Measured properties

formula	density (experimental) [g/cm³]
Mg(BH4)2 (Ia-3d, γ)	0.55
BeO (P63mc, wurtzite)	3.025